Measured properties

Experiments find that Mn5Ge3 has a Curie temperature of 304 K.

Experiment gives GdFe9Ti2 (CeMn6Ni5 type) a Curie temperature of 280 K.

Experiment gives UAsS a Curie temperature of 128 K.

Experiment gives Er0.7Pr0.3 (polycrystal) a Curie temperature of 34.5 K.

Experiments find that GdNi2 (amorphous, film) has a Curie temperature of 38 K.

Experiment gives U3As4 (I-43d, Th3P4 type) a Curie temperature of 196 K.

Experiment gives Fe2.985O4 (polycrystal, spinel, cation-deficient, oxidized magnetite) a Curie temperature of 810 K.

Experiments find that Gd0.25Fe0.68Mn0.07 (amorphous, film) has a Curie temperature of 290 K.